Reported measurements

composition, source, static permittivity
"Ba2NdNbO6 (ceramic, at 6.8 GHz)", measured, 41.9